Laboratory data

GaAs0.5Sb0.5 (film, direct, fully disordered, grown on (111)B InP, slight lattice mismatch) | experimental | band gap 0.79 eV